Measured properties

In the laboratory, NaAlSi2O6 (jadeite, 298 K) shows an elastic constant C22 of 253 GPa.
In the laboratory, KNbO3 (constant electric field, 298 K) shows an elastic constant C22 of 273 GPa.
According to lab measurements, (NH4)2SO4 (293 K) has an elastic constant C22 of 29.81 GPa.
According to lab measurements, Ba2NaNb5O15 (orthorhombic, constant electric field) has an elastic constant C22 of 247 GPa.
According to lab measurements, Li2SO4(H2O) (monoclinic, 298 K) has an elastic constant C22 of 50.6 GPa.
According to lab measurements, Mg2SiO4 (forsterite (olivine)) has an elastic constant C22 of 200.5 GPa.
In the laboratory, MgSiO3 (orthorhombic perovskite, 298 K) shows an elastic constant C22 of 525 GPa.
According to lab measurements, Mn2SiO4 (600 K) has an elastic constant C22 of 157 GPa.